Reported measurements

| composition | heat of adsorption [kJ/mol], experimental |
|---|---|
| NaCl (second-law, tracer amounts, for OsCl4) | 101 |
| Cr (polycrystal, low coverage, for H2, 298 K) | 189 |
| Mo (polycrystal, low coverage, for O2, 298 K) | 755 |
| Pt (polycrystal, zero coverage limit, for O2, 298 K) | 294 |
| Co (film, initial heat, polycrystalline evaporated film, for CO) | 197 |
| Ni ((110) face, extrapolated to zero coverage, for CO, 300 K) | 133 |
| MgO (film, (100) face, initial heat, first 2-4% of a monolayer, for Cu, 298 K) | 240 |
| ZrO2 (powder, linear CO on Lewis sites, 2203 cm-1 band, for CO) | 36 |